composition	density (measured) [g/cm³]
Ba2Ni2Fe12O22 (R-3m, Y-type hexaferrite)	5.4
Mg58.5Cu30.5Y11 (amorphous)	3.5
Na(H2O)(N5)(H2O)2 (170 K)	1.5
MgHPO4(H2O)3	2.1